Values from experiment

Measurements on KNbO3 (orthorhombic, clamped, along axis 3, 298 K) yield a static permittivity of 24.

Measurements on BeO (298 K) yield a static permittivity of 6.5.

By experiment, one obtains for HgTe (300 K) a static permittivity of 21.

By experiment, one obtains for BaTiO3 (ceramic, poled industrially pure ceramic, free, along poling axis, along c) a static permittivity of 1680.

Measurements on SrTiO3 (298 K) yield a static permittivity of 233.

By experiment, one obtains for KCl (Fm-3m, NaCl structure) a static permittivity of 4.7.

Measurements on InP (at 1 THz) yield a static permittivity of 12.

By experiment, one obtains for LiTaO3 (trigonal 3m, clamped, in the basal plane) a static permittivity of 41.

By experiment, one obtains for GaAs (zincblende) a static permittivity of 12.

Measurements on Mg3Eu4Al44O75 (ceramic, magnetoplumbite, microwave frequency, nominal composition, minor unknown phase) yield a static permittivity of 17.

By experiment, one obtains for SiO2 (quartz, radio frequencies, along c) a static permittivity of 4.3.

By experiment, one obtains for CaCO3 (eps22, at 94 GHz, in the basal plane, 298 K) a static permittivity of 8.7.

Measurements on Al2O3 (ceramic, 99.5% alumina microwave substrate) yield a static permittivity of 10.

Measurements on CaF2 (Fm-3m, fluorite, at radio frequencies) yield a static permittivity of 6.6.

Measurements on Pb(Ti0.48Zr0.52)O3 (ceramic, tetragonal perovskite, clamped, parallel to poling axis) yield a static permittivity of 399.

Measurements on BaTiO3 (ceramic, oxalate powder, sintered at 1300 C, grain size 4.3 um, 293 K) yield a static permittivity of 3150.

Measurements on SiO2 (amorphous, fused quartz, at 50 Hz, 298 K) yield a static permittivity of 4.2.

By experiment, one obtains for CuCl a static permittivity of 7.5.

By experiment, one obtains for LaSrGaO4 ((001) face, at 18 GHz) a static permittivity of 22.

Measurements on Y3Fe5O12 (Ia-3d, garnet, microwave-ferrite relative permittivity) yield a static permittivity of 15.

By experiment, one obtains for Ba6Nb4ZrO18 (ceramic, microwave frequency) a static permittivity of 36.

By experiment, one obtains for CdSb a static permittivity of 16.

By experiment, one obtains for Ba(Eu0.5Ta0.5)O3 (ceramic, microwave) a static permittivity of 37.

Measurements on Pb(Ti0.48Zr0.52)O3 (ceramic, perovskite, tetragonal, poled, free (constant stress), c = poling axis, along c) yield a static permittivity of 730.

Measurements on MgO (film, polycrystalline film by pulsed laser deposition) yield a static permittivity of 9.7.

Measurements on LiTaO3 (trigonal 3m, unclamped, in the basal plane) yield a static permittivity of 51.

Measurements on Ba0.5Sr0.5TiO3 (film, pure sol-gel film, at 1 MHz, planar capacitor, 298 K) yield a static permittivity of 2710.

Measurements on CdTe (zincblende) yield a static permittivity of 10.

Measurements on Ca0.65La0.28Ce0.07Ti0.65Al0.35O3 (ceramic, at microwave frequency) yield a static permittivity of 43.

Measurements on SiO2 (amorphous, fused silica, at 100 MHz) yield a static permittivity of 3.8.

Measurements on Ba(Zr0.1Ti0.9)O3 (ceramic, approximate, read from graph; printed formula (Ba0.9Zr0.1)TiO3, 293 K) yield a static permittivity of 1500.

By experiment, one obtains for Ag3AsS3 (proustite, constant stress, along c) a static permittivity of 22.